[lab-measured] LiCl (300 K): elastic constant C44 = 24.6 GPa
[lab-measured] Al (900 K): elastic constant C44 = 18.55 GPa
[lab-measured] CaF2 (160 K): elastic constant C44 = 35.06 GPa
[lab-measured] YbAgGe (P-62m, ZrNiAl type, 4.2 K): elastic constant C44 = 34.4 GPa
[lab-measured] CuCl (300 K): elastic constant C44 = 14.5 GPa
[lab-measured] Ne (Fm-3m, fcc, 10 K): elastic constant C44 = 0.928 GPa
[lab-measured] FeSO4(H2O)7 (monoclinic, unique axis along z): elastic constant C44 = 6.4 GPa
[lab-measured] Cr (298 K): elastic constant C44 = 99 GPa
[lab-measured] Al2O3 (R-3c, α, 600 K): elastic constant C44 = 139.99 GPa
[lab-measured] Si: elastic constant C44 = 79.1 GPa
[lab-measured] AgCl: elastic constant C44 = 6.22 GPa
[lab-measured] SiO2 (quartz): elastic constant C44 = 57.6 GPa
[lab-measured] InP (298 K): elastic constant C44 = 46 GPa
[lab-measured] InAs (F-43m, zincblende): elastic constant C44 = 39.5 GPa
[lab-measured] NaF (Fm-3m, NaCl type, 298 K): elastic constant C44 = 28.2 GPa
[lab-measured] Cu (average of literature values, 298 K): elastic constant C44 = 75.42 GPa